[measured] SO2Cl2: melting point = -51 °C
[measured] Na2CO3(H2O)7 (incongruent): melting point = 35 °C
[measured] CrB (CrB type): melting point = 2000 °C
[measured] PtRe: melting point = 2450 °C
[measured] V3S (incongruent (peritectic)): melting point = 1400 °C
[measured] PO(NCS)3: melting point = 14 °C
[measured] Mn3O4 (nonstoichiometric compound): melting point = 1560 °C
[measured] Ta4HfC5: melting point = 3940 °C
[measured] UO2: melting point = 2850 °C
[measured] Mn (δ): melting point = 1240 °C
[measured] CaAl4O7 (grossite): melting point = 1760 °C
[measured] TiC (fcc): melting point = 3100 °C
[measured] Co: melting point = 1490 °C
[measured] Ge (Fd-3m, diamond): melting point = 938 °C
[measured] HfN (approximate value): melting point = 3300 °C
[measured] ZnAl2S4: melting point = 1160 °C
[measured] WSi2: melting point = 2150 °C
[measured] KF: melting point = 867 °C
[measured] CaMgSi2O6 (diopside, upper limit of small melting range): melting point = 1390 °C
[measured] SnSb (Fm-3m, NaCl type): melting point = 425 °C
[measured] USn3 (incongruent): melting point = 1350 °C
[measured] GeH3NCO: melting point = -44 °C
[measured] MgBr2(H2O)6: melting point = 172 °C
[measured] SO3 (β): melting point = 32 °C
[measured] Ca2SiO4: melting point = 2130 °C
[measured] Sb2S3: melting point = 546 °C
[measured] Hg8Ag5 (incongruent): melting point = 127 °C
[measured] Cu2ZnSnSe4 (incongruent): melting point = 805 °C
[measured] Bi2O3 (cubic): melting point = 825 °C
[measured] N2O4 (solid): melting point = -10 °C
[measured] LiNbO3 (approximate): melting point = 1250 °C
[measured] SrZrO3 (perovskite): melting point = 2650 °C